Bi2Sr2CaCu2O8 (Bi2212) | lab-measured | superconducting temperature 87 K
YBa2Cu3O7 (transition midpoint) | lab-measured | superconducting temperature 90.5 K
YBa2Cu3O7 (approximate composition) | lab-measured | superconducting temperature 90 K
YBa2Cu3O6.63 (powder) | lab-measured | superconducting temperature 62 K
Bi2Sr2CaCu2O8 (Bi2212, underdoped) | lab-measured | superconducting temperature 83 K
SrTiO3 (5e+19 carriers per cm³, La-doped n-type, maximum of superconducting dome) | lab-measured | superconducting temperature 0.44 K
Ba2GdCu3O7 (orthorhombic 1-2-3 perovskite, transition midpoint; oxygen content printed as 6+x, O7 nominal) | lab-measured | superconducting temperature 86 K
Hg2Ba2Ca2Cu3O10 (tetragonal, maximum reported Tc) | lab-measured | superconducting temperature 45 K
Mo0.15Si0.25V0.60 (Pm-3n, A15) | lab-measured | superconducting temperature 4.54 K
Cu40Sn60 (amorphous, metallic glass) | lab-measured | superconducting temperature 4.7 K
HgBa2Ca3Cu4O10 (Hg-1234, oxygen content nominal) | lab-measured | superconducting temperature 125 K
Eu0.5K0.5Fe2As2 (I4/mmm, ThCr2Si2 type, x approximately 0.5) | lab-measured | superconducting temperature 35 K
Zr0.925Rh0.075 (β-Zr) | lab-measured | superconducting temperature 6.4 K
Lu3Ir4Sn13 (Pr3Rh4Sn13 type, cP40) | lab-measured | superconducting temperature 3.2 K
Re2Zr (C14) | lab-measured | superconducting temperature 5.9 K
LaO0.85F0.15FeAs | lab-measured | superconducting temperature 10.5 K
Na0.3CoO2(H2O)1.3 (approximate composition and Tc) | lab-measured | superconducting temperature 4.5 K
W0.72Ir0.28 | lab-measured | superconducting temperature 4.46 K
BaTi2(Sb0.6Bi0.4)2O (broad transition, entropy-conservation midpoint) | lab-measured | superconducting temperature 1 K
Hg (solid, isotopic mass 198) | lab-measured | superconducting temperature 4.177 K
ErRh4B4 (upper transition, re-entrant superconductor) | lab-measured | superconducting temperature 8.55 K
Mo4Re2Te8 | lab-measured | superconducting temperature 3.5 K
NbReSi (FeTiSi type) | lab-measured | superconducting temperature 5.1 K
La (hexagonal) | lab-measured | superconducting temperature 4.71 K